compound, source, zone-centre TO phonon [cm⁻¹]
MnO, measured, 262
"ZnTe (cubic, 298 K)", measured, 177
"ZnO (P63mc, film, wurtzite, A1, single-layer nanocrystalline film)", measured, 383.5
AgBr (table mostly at 300 K), measured, 79.6
"ZnS (P63mc, wurtzite)", measured, 279
"GaAs (zincblende, oscillator fit to infrared data)", measured, 270
"KI (Fm-3m, NaCl structure)", measured, 100.8
"InAs (F-43m, zincblende)", measured, 220
"Si (diamond, k = 0)", measured, 518
NaCl (cubic), measured, 164
"CsBr (Pm-3m, CsCl structure, 298 K)", measured, 77
NaBr, measured, 134
"Hg0.61Cd0.39Te (F-43m, film, zincblende, HgTe-like mode, p-type, 4.2 to 50 K)", measured, 124
ZnSe, measured, 200
"Ge (film, polycrystalline film on Si, approximate value)", measured, 300
"PbTe (Fm-3m, NaCl type)", measured, 32